Reported measurements

By experiment, one obtains for Co (Fm-3m, fcc, for Co) a hyperfine field of 22 T.

By experiment, one obtains for Nd(Co0.78Fe0.22)9Si2 (I41/amd, BaCd11 type, average over Fe sites, for Fe) a hyperfine field of 25 T.

By experiment, one obtains for Fe2O3 (α, mean, minor phase in Fe-Si surface layer nitrided with Si addition, for Fe) a hyperfine field of 50 T.

By experiment, one obtains for Li0.5Cr1.25Fe1.25O4 (ceramic, spinel, tetrahedral A site, for Fe, 77 K) a hyperfine field of 48 T.